According to lab measurements, CuFeO2 (p-type) has a band gap of 1.5 eV.

According to lab measurements, Sb2Se3 (approximate value) has a band gap of 1.2 eV.

In the laboratory, AgGaTe2 (I-42d, chalcopyrite, direct, 298 K) shows a band gap of 1.3 eV.

In the laboratory, K2CsSb (cubic, p-type photocathode) shows a band gap of 1.0 eV.

According to lab measurements, Bi2Te3 (298 K) has a band gap of 0.1 eV.

In the laboratory, AlN (hexagonal, direct, 300 K) shows a band gap of 6.2 eV.

According to lab measurements, MnO2 (P42/mnm, pyrolusite) has a band gap of 0.2 eV.

According to lab measurements, NaNdTa2O7 (powder) has a band gap of 4.4 eV.

In the laboratory, CsInSn2Se6 (trigonal) shows a band gap of 1.8 eV.

According to lab measurements, AlSb (polycrystal, linear extrapolation to 0 K, 0 K) has a band gap of 1.7 eV.

According to lab measurements, TmTe has a band gap of 0.3 eV.

In the laboratory, Si (cubic, indirect) shows a band gap of 1.1 eV.

According to lab measurements, Na2CdSn2Se6 (orthorhombic) has a band gap of 2.2 eV.

According to lab measurements, GaAs (F-43m, zincblende, 300 K) has a band gap of 1.4 eV.

According to lab measurements, ZnO (P63mc, wurtzite, 2 K) has a band gap of 3.4 eV.

According to lab measurements, SiO2 (amorphous, film, approximate, thermally grown) has a band gap of 9.0 eV.